When Ni (powder, Birch equation of state fit, micrometre grains, to 47 GPa, 298 K) is measured, the pressure derivative of the bulk modulus is 4.89.

When CaF2 (isothermal pressure derivative of adiabatic modulus, 298 K) is measured, the pressure derivative of the bulk modulus is 4.91.

When Fe (P63/mmc, hcp, equation-of-state fit extrapolated to zero pressure) is measured, the pressure derivative of the bulk modulus is 5.19.

When KCl (NaCl structure, from pressure derivatives of single-crystal elastic constants) is measured, the pressure derivative of the bulk modulus is 5.35.

When NaBH4 is measured, the pressure derivative of the bulk modulus is 5.

When Ag (300 K) is measured, the pressure derivative of the bulk modulus is 6.2.

Researchers measured Al2SiO5 and found that its pressure derivative of the bulk modulus is 5.6.

When Mg0.9Fe0.1SiO3 (orthorhombic perovskite, isothermal, Birch-Murnaghan fit, 298 K) is measured, the pressure derivative of the bulk modulus is 3.9.